Experimental results

Experiments find that Ni (unmagnetised, hard, approximate value, 293 K) has a Poisson's ratio of 0.306.